Laboratory data

Cr2O3 (1s, referenced to C 1s at 285.0 eV, for O) | measured | core-level binding energy 530.7 eV
KI (3d5/2, for I) | measured | core-level binding energy 619 eV
Ca (3p3/2, relative to Fermi level, for Ca) | measured | core-level binding energy 25.1 eV
Ge (2s, for Ge) | measured | core-level binding energy 1413 eV
Sm2O3 (4p1/2, for Sm) | measured | core-level binding energy 268 eV
TiN (1s, for N) | measured | core-level binding energy 396.8 eV
SnS2 (film, 3d5/2, few-layer CVD flakes on SiO2/Si, for Sn) | measured | core-level binding energy 487.2 eV
BaTiO3 (5s, O 1s set at 531.0 eV, for Ba) | measured | core-level binding energy 30.5 eV
Pb3O4 (O 1s, average of database entries, for O) | measured | core-level binding energy 528.9 eV
CuGaS2 (I-42d, 3d5/2, relative to valence band maximum, for Ga, 300 K) | measured | core-level binding energy 18.8 eV
Cu (film, fcc, 3p, wide survey spectrum, electroless coating, for Cu) | measured | core-level binding energy 77 eV
CuO (2p3/2, for Cu) | measured | core-level binding energy 934.1 eV
BaTiO3 (film, 3d5/2, sol-gel film annealed at 80 C, hexagonal nanocrystals in amorphous phase, for Ba) | measured | core-level binding energy 778.99 eV
Se (3s, for Se) | measured | core-level binding energy 231 eV
Bi (4d5/2, for Bi) | measured | core-level binding energy 440 eV
Na2Al2Si3O10(H2O)2 (natrolite, 1s, for Na) | measured | core-level binding energy 1072.4 eV
FeCO3 (film, 1s, carbonate, in mixed corrosion layer on steel, for C, 298 K) | measured | core-level binding energy 289.8 eV
Eu2O3 (5s, for Eu) | measured | core-level binding energy 32 eV
NiCl2 (2p3/2 main peak, for Ni) | measured | core-level binding energy 855.3 eV
Ge (3d5/2, relative to valence band top, for Ge) | measured | core-level binding energy 29 eV
TiO2 (1s, bulk component, for O) | measured | core-level binding energy 529.83 eV
Zr (3d, metallic Zr, approximate, for Zr) | measured | core-level binding energy 178.5 eV
Ni(OH)2 (film, Ni 2p, component in surface passive film, for Ni) | measured | core-level binding energy 855.6 eV
InP (3d3/2, for In) | measured | core-level binding energy 451.6 eV
ZrCoH3 (2p3/2, relative to Fermi level, for Co) | measured | core-level binding energy 778.6 eV
ZrO2 (4p, for Zr) | measured | core-level binding energy 30 eV
BaTiO3 (4d3/2, O 1s set at 531.0 eV, for Ba) | measured | core-level binding energy 92.5 eV
MnO2 (λ (spinel), 2p1/2, for Mn) | measured | core-level binding energy 654 eV
ZnO (1s, for O) | measured | core-level binding energy 530.8 eV
As20Sb20S60 (amorphous, film, 3d, after 532 nm laser illumination, C 1s at 284.6 eV, for As) | measured | core-level binding energy 42.73 eV
RbF (3s, for Rb) | measured | core-level binding energy 320 eV
ZrO2 (film, Zr 3d3/2, sol-gel film, referenced to C 1s at 285 eV, for Zr) | measured | core-level binding energy 185 eV